Measured properties

Al0.989Mg0.011 (polycrystal, 400 K) by measurement -> resistivity 4.39 μΩ cm
K (solid at melting point, 336.35 K) by measurement -> resistivity 9.22 μΩ cm
Cu0.1402Ni0.8598 (273 K) by measurement -> resistivity 22 μΩ cm
Zn (hcp) by measurement -> resistivity 5.5 μΩ cm
Ag (conductivity, 273 K) by measurement -> resistivity 1.51 μΩ cm
Cu (conductivity) by measurement -> resistivity 1.56 μΩ cm
Sn (polycrystal, 99.8+% pure, 293 K) by measurement -> resistivity 11.5 μΩ cm
Cu (5N purity, RRR about 2000, 77 K) by measurement -> resistivity 0.19 μΩ cm
TiSi2 (bulk) by measurement -> resistivity 13 μΩ cm
Sc (polycrystal, 973.2 K) by measurement -> resistivity 167 μΩ cm
ZrC by measurement -> resistivity 75 μΩ cm
WC (α, 300 K) by measurement -> resistivity 17 μΩ cm
Pb (99.94% purity, 293 K) by measurement -> resistivity 20.7 μΩ cm
Al (99.5% purity, 293 K) by measurement -> resistivity 2.8 μΩ cm
W (2073 K) by measurement -> resistivity 60.06 μΩ cm
Ag0.949Pd0.051 (polycrystal, 273 K) by measurement -> resistivity 3.58 μΩ cm